LaS (298 K) | experimental | cohesive energy 281 kcal/mol
W (sublimation enthalpy at 298 K, 298 K) | experimental | cohesive energy 200 kcal/mol